Measured properties

composition & method & linear thermal expansion coefficient [10⁻⁶/K] \\
\hline
Al2O3 (ceramic, not stated whether mean up to T, 1273 K) & experiment & 8.6 \\
Si3N4 (ceramic, mean up to about 1000 C) & experiment & 3 \\
Se (trigonal, average over directions) & experiment & 36.9 \\
Au (cold worked) & experiment & 14.2 \\
HfO2 & experiment & 5.85 \\
CaTiO3 (298 to 773 K) & experiment & 13.04 \\
Ce (averaged over crystal directions, 950 K) & experiment & 9.1 \\
Si3N4 (ceramic, sintered, 293 to 1273 K) & experiment & 3.5 \\